Measured properties

MnTe (P63/mmc, NiAs type) by measurement -> Curie-Weiss temperature -585 K
Dy2Mo2O7 (Fd-3m, pyrochlore) by measurement -> Curie-Weiss temperature 4.4 K
EuRh2Ge2 by measurement -> Curie-Weiss temperature 13 K
GdNi3 by measurement -> Curie-Weiss temperature 115 K